As measured, BaSiO3(H2O)6 (298 K) is found to have a density of 2.59 g/cm³.

TiB2 (ceramic) was studied experimentally, and its density equals 4.45 g/cm³.

As measured, Na2ZrSi4O11 (vlasovite, natural mineral, specific gravity) is found to have a density of 2.97 g/cm³.

As measured, KHS (R-3m, B22) is found to have a density of 1.71 g/cm³.

PbBr2 (orthorhombic) was studied experimentally, and its density equals 6.67 g/cm³.

Ca(Cr0.5Os0.5)O3 (perovskite-type) was studied experimentally, and its density equals 6.161 g/cm³.

H2O (ice I, 270 K) was studied experimentally, and its density equals 0.9175 g/cm³.

As measured, HgS is found to have a density of 7.73 g/cm³.

As measured, MgCu2 (400 K) is found to have a density of 5.7279 g/cm³.

Co1.5Ni1.5S4 (Fd-3m, siegenite, calculated from X-ray cell for Co:Ni = 1:1) was studied experimentally, and its density equals 4.826 g/cm³.

As measured, Nb2S3 is found to have a density of 5.9 g/cm³.

Mn (complex cubic) was studied experimentally, and its density equals 7.4 g/cm³.

LuF3 (Pnma, orthorhombic) was studied experimentally, and its density equals 8.29 g/cm³.

As measured, Ba (Im-3m, bcc, 293 K) is found to have a density of 3.58 g/cm³.

Mg (cast) was studied experimentally, and its density equals 1.74 g/cm³.

As measured, Gd3Ga5O12 (ceramic, cubic garnet, Cr, Ce-doped, transparent ceramic) is found to have a density of 7.09 g/cm³.